Experimental results

Fe2O3 (approximate value) by measurement -> band gap 2.2 eV
Na2Hg3Sn2S8 (tetragonal) by measurement -> band gap 2.5 eV
KF (Fm-3m, rock-salt, approximate) by measurement -> band gap 11.0 eV
SnS2 by measurement -> band gap 2.2 eV
ZnAs2 (monoclinic, direct, exciton series limit, E parallel c, exciton reflection spectra, along c, 4.2 K) by measurement -> band gap 1.1 eV
AlSb (F-43m, sphalerite, 298 K) by measurement -> band gap 1.6 eV
LaI3 (Cmcm, PuBr3 type, Ce-doped) by measurement -> band gap 3.3 eV
BiSI by measurement -> band gap 1.6 eV
Si (Cmcm, Si24 open-framework (Cmcm), quasi-direct, approximate value) by measurement -> band gap 1.3 eV
ZnSb (orthorhombic) by measurement -> band gap 0.5 eV
Al0.0927Ga0.9073N (P63mc, film, wurtzite, from near-band-edge emission peak, n-type unintentionally doped, on sapphire, micro-photoluminescence, 298 K) by measurement -> band gap 3.7 eV
Tl3VS4 (I-43m, cubic, photoconductivity) by measurement -> band gap 1.8 eV
InAs (F-43m, zincblende, 0 K) by measurement -> band gap 0.4 eV
As2Se3 (direct, 10 K) by measurement -> band gap 2.1 eV
Se by measurement -> band gap 1.7 eV
GaAs (F-43m, zincblende, direct, 298 K) by measurement -> band gap 1.4 eV
Kr (fcc, exciton series limit) by measurement -> band gap 11.6 eV
GaN (P63mc, wurtzite, 300 K) by measurement -> band gap 3.4 eV
HgS (vermillion) by measurement -> band gap 2.0 eV
Pb0.75Sn0.25Te (77 K) by measurement -> band gap 0.1 eV
ZnAl2S4 (Fd-3m, spinel) by measurement -> band gap 3.4 eV
TlBr by measurement -> band gap 2.5 eV
InAs (bulk, 77 K) by measurement -> band gap 0.4 eV
GaAs (heavily p-type, approximate) by measurement -> band gap 1.4 eV